Measured properties

In the laboratory, SiC (α) shows a band gap of 3.03 eV.

According to lab measurements, CuGaSnSe4 (tetragonal) has a band gap of 1.42 eV.

According to lab measurements, CdS (bulk, absorption threshold near 515 nm) has a band gap of 2.4 eV.

According to lab measurements, KBr (approximate value) has a band gap of 7.5 eV.

According to lab measurements, AlSb (F-43m, sphalerite, conduction minimum at X) has a band gap of 1.52 eV.

In the laboratory, ZnO (approximate, one value quoted for both ZnO and TiO2) shows a band gap of 3.2 eV.

According to lab measurements, BN (F-43m, zincblende, 300 K) has a band gap of 6.4 eV.

According to lab measurements, Mg0.5Zn0.5O (film) has a band gap of 4.5 eV.